Values from experiment

formula & method & linear thermal expansion coefficient [10⁻⁶/K] \\
\hline
CuCl & experiment & 14 \\